- Er13Zn58 (P63mc, Gd13Zn58 type): unit cell (experimental) a = 14.2 Å, c = 13.98 Å